Experimental results

[lab-measured] Ti0.5Nb0.5 (approximate): superconducting temperature = 9.9 K
[lab-measured] Ba0.93La0.07Fe2As2 (122-type): superconducting temperature = 22 K